{"formula": "Ge (sublimation energy)", "source": "measured", "cohesive energy [eV per atom]": 3.9}
{"formula": "Ti", "source": "measured", "cohesive energy [eV per atom]": 4.84}
{"formula": "Pb (sublimation energy)", "source": "measured", "cohesive energy [eV per atom]": 2}
{"formula": "Ga (sublimation energy)", "source": "measured", "cohesive energy [eV per atom]": 2.84}
{"formula": "Ni", "source": "measured", "cohesive energy [eV per atom]": 4.435}
{"formula": "Na (energy to vaporize solid metal to atoms)", "source": "measured", "cohesive energy [eV per atom]": 1.12}
{"formula": "Ba (0 K)", "source": "measured", "cohesive energy [eV per atom]": 1.9}
{"formula": "Cd (P63/mmc, hcp, corrected for zero-point energy)", "source": "measured", "cohesive energy [eV per atom]": 1.16}
{"formula": "Ni (heat of sublimation at 298 K, 298 K)", "source": "measured", "cohesive energy [eV per atom]": 4.47}
{"formula": "Ag (heat of atomization)", "source": "measured", "cohesive energy [eV per atom]": 3}
{"formula": "ZrSe2", "source": "measured", "cohesive energy [eV per atom]": 5.09}
{"formula": "Ti (sublimation enthalpy)", "source": "measured", "cohesive energy [eV per atom]": 4.86}
{"formula": "Ag (298 K)", "source": "measured", "cohesive energy [eV per atom]": 2.82}
{"formula": "ThB6 (cubic, atomization energy from thermochemical data at 298 K, 298 K)", "source": "measured", "cohesive energy [eV per atom]": 6.26}
{"formula": "Pt (0 K)", "source": "measured", "cohesive energy [eV per atom]": 5.84}
{"formula": "Be (0 K)", "source": "measured", "cohesive energy [eV per atom]": 3.33}